Measured properties

When NaAl3(OH)4(PO4)2(H2O)2 (wardite) is measured, the density is 2.8 g/cm³. When FeS (α) is measured, the density is 4.74 g/cm³.